compound, source, unit cell
CrB (orthorhombic), experimental, b = 7.81 Å
"Dy2CoGa8 (P4/mmm, Ho2CoGa8 type)", experimental, "a = 4.222 Å, c = 10.99 Å"
"TiC (Fm-3m, rock salt)", experimental, a = 4.324 Å
"Cs2TiCl6 (Fm-3m, K2PtCl6 type (J1_1))", experimental, a = 10.24 Å
"ZnSiAs2 (I-42d, chalcopyrite)", experimental, a = 5.59 Å
Ca2(UO2)(CO3)3(H2O)11 (liebigite), experimental, "a = 16.699 Å, b = 17.557 Å, c = 13.697 Å"
Nb2C, experimental, a = 3.13 Å
"GdIn3 (powder, 297 K)", experimental, a = 4.606 Å
Ce2Co7B3, experimental, "a = 5.053 Å, c = 12.97 Å"
MnAlGe, experimental, c = 5.933 Å
"Bi2Ca6Sr2(PO4)6O2 (P63/m, apatite)", experimental, "a = 9.534 Å, c = 7.032 Å"
YBa2Cu3O7 (orthorhombic oxygen-deficient perovskite), experimental, "a = 3.823 Å, b = 3.886 Å, c = 11.681 Å"
K3C60 (11 K), experimental, a = 14.168 Å
"Yb(Rh0.85Ru0.15)4B4 (I41/acd, LuRu4B4 type)", experimental, "a = 7.449 Å, c = 14.851 Å"
"Na4Al3Si3O12Cl (P-43n, sodalite)", experimental, a = 8.9 Å
ZrSiO4 (tetragonal), experimental, "a = 6.593 Å, c = 5.942 Å"